Laboratory data

Fe2(CoO)2(BO3)2 (warwickite type) by measurement -> unit cell a = 9.243 Å, b = 9.39 Å, c = 3.135 Å